{"formula": "GaAs (1e+21 carriers per cm³, p++ heavily doped)", "source": "lab-measured", "hole mobility [cm²/(V s)]": 18}
{"formula": "ZnTe (77 K)", "source": "lab-measured", "hole mobility [cm²/(V s)]": 800}
{"formula": "CuInSe2 (film, p-type sputtered polycrystalline film, grain size 0.5-1.0 um)", "source": "lab-measured", "hole mobility [cm²/(V s)]": 6.1}
{"formula": "GaAs (1e+16 carriers per cm³, p-type, approximate)", "source": "lab-measured", "hole mobility [cm²/(V s)]": 230}
{"formula": "GaAs0.98Sb0.02 (film, vapour-grown epitaxial single crystal, 1.3e16 holes/cm3 at 300 K, 77 K)", "source": "lab-measured", "hole mobility [cm²/(V s)]": 700}
{"formula": "CuGaSe2 (I-42d, 3e+17 carriers per cm³, p-type, 0.4 ohm cm, 300 K)", "source": "lab-measured", "hole mobility [cm²/(V s)]": 60}
{"formula": "CuInSe2", "source": "lab-measured", "hole mobility [cm²/(V s)]": 20}
{"formula": "Si (Fd-3m, diamond, highest reported value, drift, 300 K)", "source": "lab-measured", "hole mobility [cm²/(V s)]": 480}
{"formula": "Ge (Fd-3m, diamond, heavy holes, 300 K)", "source": "lab-measured", "hole mobility [cm²/(V s)]": 1800}
{"formula": "Si (film, p-type, acceptors 4.52e19 cm-3, LPCVD, in-plane, drift, 300 K)", "source": "lab-measured", "hole mobility [cm²/(V s)]": 50}
{"formula": "Ga6Sb5Te (2e+17 carriers per cm³, p-type, 300 K)", "source": "lab-measured", "hole mobility [cm²/(V s)]": 9.5}
{"formula": "PbTe (298 K)", "source": "lab-measured", "hole mobility [cm²/(V s)]": 780}